By experiment, one obtains for SiO2 (at 396.848 nm, α-quartz, in the basal plane, 291 K) a refractive index of 1.6.